Values from experiment

Experiment gives Li (average value) a Debye temperature of 430 K. Experiments find that Sc (low temperature limit) has a Debye temperature of 360 K. Experiments find that Rb (fitted from about one third of Debye temperature up to it, resistivity) has a Debye temperature of 55 K. Experiment gives Pd (Debye fit where cv is half the Dulong-Petit value, calorimetric) a Debye temperature of 275 K. Experiments find that Nb (Im-3m, bcc) has a Debye temperature of 265 K. Experiment gives La2CuO4 (nonsuperconducting, calorimetric) a Debye temperature of 385 K. Experiments find that EuSe (Fm-3m, NaCl type, diffraction, 298 K) has a Debye temperature of 153 K. Experiment gives Ce (fit at T near theta/2, calorimetric) a Debye temperature of 110 K. Experiment gives Zn (elastic) a Debye temperature of 305 K. Experiments find that Ca (Fm-3m, polycrystal, fcc, from zero-point energy of measured phonon spectrum, not from specific heat, 293 K) has a Debye temperature of 215 K. Experiments find that Cr (calorimetric) has a Debye temperature of 405 K. Experiment gives Cu (Fm-3m, fcc, diffraction) a Debye temperature of 314 K.